YP's band gap is approximately 1.0 eV. SrY2S4 is a wide-gap material whose band gap is about 3.1 eV.